{"formula": "Mo0.005Si0.25V0.745 (Pm-3n, A15)", "source": "experimental", "superconducting temperature [K]": 16}
{"formula": "LaRu2 (polycrystal)", "source": "experimental", "superconducting temperature [K]": 4.45}
{"formula": "Al (Fm-3m, fcc (A1))", "source": "experimental", "superconducting temperature [K]": 1.17}
{"formula": "Bi2Sr2Ca3Cu4O12 (2234, ideal formula)", "source": "experimental", "superconducting temperature [K]": 90}
{"formula": "La1.8Sr0.2CuO4 (tetragonal K2NiF4 type, approximate)", "source": "experimental", "superconducting temperature [K]": 36}
{"formula": "Cs0.6Mo6S7 (approximate value)", "source": "experimental", "superconducting temperature [K]": 8}
{"formula": "TaN (Fm-3m, NaCl type)", "source": "experimental", "superconducting temperature [K]": 14}
{"formula": "RhSe1.98", "source": "experimental", "superconducting temperature [K]": 6}